Measured properties

Measurements on Al2O3 (at 589 nm, corundum (sapphire), pale red gem) yield a birefringence of 0.008. By experiment, one obtains for KFe3(SO4)2(OH)6 (at 589 nm, jarosite) a birefringence of 0.1. By experiment, one obtains for NaCa2Si3O8(OH) (at 589 nm, pectolite) a birefringence of 0.03. By experiment, one obtains for P2O5 (orthorhombic (metastable)) a birefringence of 0.044. Measurements on Be3Al2Si6O18 (P6/mcc, beryl, synthetic aquamarine, iron-coloured) yield a birefringence of 0.005. By experiment, one obtains for (MgSO4)2(Mg2B2O5)2(H2O)9 (at 589 nm, sulfoborite, mean birefringence) a birefringence of 0.017. By experiment, one obtains for (UO3)4(H2O)9 (schoepite, biaxial, ng - np) a birefringence of 0.045. Measurements on FeO(OH) (at 589 nm, lepidocrocite, gamma minus alpha) yield a birefringence of 0.57.